Experiment gives CdS (film, approximate, solar cell buffer layer) a band gap of 2.4 eV.
Experiment gives CoAs2 (monoclinic, thermal gap from Eg/2kT slope, resistivity vs temperature, 450 to 650 K) a band gap of 0.35 eV.
Experiments find that Ru2Si3 (orthorhombic, bulk sample, from high-temperature electrical measurements, electrical resistivity) has a band gap of 0.7 eV.
Experiment gives CaS (cubic, indirect, optical absorption) a band gap of 4.52 eV.